Reported measurements

- ZrN: melting point (experimental) 2980 °C
- UO2: melting point (experimental) 2816 °C